Experimental results

Experiment gives Al2O3 (ceramic, 99.5% Al2O3 ceramic, 772 to 1072 K) a linear thermal expansion coefficient of 8.82 10⁻⁶/K.

Experiments find that ZrO2 (cubic, approximate value) has a linear thermal expansion coefficient of 10 10⁻⁶/K.

Experiment gives ZnF2 (P42/mnm, rutile, in the basal plane, 723 K) a linear thermal expansion coefficient of 11.3 10⁻⁶/K.

Experiments find that GaSb (20 K) has a linear thermal expansion coefficient of -0.29 10⁻⁶/K.